Laboratory data

By experiment, one obtains for UAs (Fm-3m, NaCl type, type f1 magnetic phase, for U) an ordered moment of 2.1 μB.
Measurements on PrTiO3 (for Pr, 7 K) yield an ordered moment of 1.35 μB.